{"formula": "Th(NO3)4(H2O)5 (water 1, H1, for O-H)", "source": "lab-measured", "bond length [Å]": 0.95}
{"formula": "La0.95Ba0.05MnO3 (Pnma, orthorhombic perovskite, Pnma, Mn-O(I) bond of distorted octahedron, for Mn-O, 4.2 K)", "source": "lab-measured", "bond length [Å]": 2}
{"formula": "SnO (tetragonal layered, for Sn-O)", "source": "lab-measured", "bond length [Å]": 2.2}
{"formula": "SiC (β, for Si-C)", "source": "lab-measured", "bond length [Å]": 1.9}
{"formula": "CuSbSe2 (Pnma, wolfsbergite type, for Sb-Se)", "source": "lab-measured", "bond length [Å]": 2.7}
{"formula": "Yb2Fe3O7 (P63/mmc, Fe(1) site, single T layer, apical O(1), for Fe-O)", "source": "lab-measured", "bond length [Å]": 2}
{"formula": "Rb2TiCl6 (Fm-3m, K2PtCl6 type, for Ti-Cl)", "source": "lab-measured", "bond length [Å]": 2.3}
{"formula": "Mn3(PO4)2 (β', grand mean over phosphate tetrahedra, for P-O)", "source": "lab-measured", "bond length [Å]": 1.5}
{"formula": "Eu2(Pt(CN)4)3(H2O)18 (Pt-Pt spacing along chain, for Pt-Pt)", "source": "lab-measured", "bond length [Å]": 3.4}
{"formula": "Ca (Im-3m, β, bcc, for Ca-Ca, 773 K)", "source": "lab-measured", "bond length [Å]": 3.9}
{"formula": "Cr5O12 (Pbcn, Cr(III)-O octahedral, average, for Cr-O)", "source": "lab-measured", "bond length [Å]": 2}
{"formula": "LiAlSi2O6 (spodumene, mean of six, M1 site, for Al-O)", "source": "lab-measured", "bond length [Å]": 1.9}
{"formula": "NH4Cl (Pm-3m, CsCl type, for NH4-Cl)", "source": "lab-measured", "bond length [Å]": 3.4}
{"formula": "Pb3(PO4)2 (R-3m, grand mean over phosphate tetrahedra, for P-O)", "source": "lab-measured", "bond length [Å]": 1.5}
{"formula": "Co (Fm-3m, ccp, for Co-Co)", "source": "lab-measured", "bond length [Å]": 2.5}
{"formula": "KF (for K-F)", "source": "lab-measured", "bond length [Å]": 2.7}